compound	bond length (measured) [Å]
MnS (α, NaCl type, for Mn-S)	2.61
LaCo0.5Ti0.5O2.91 (Pnma, powder, orthorhombic perovskite, reduced, oxygen-deficient; shortest bond, disordered Co/Ti site, for Co/Ti-O, 295 K)	1.993